Ce2SiS5 is characterized by a band gap of about 2.34 eV.

Consider KEuSiS4, which has a band gap of approximately 1.72 eV.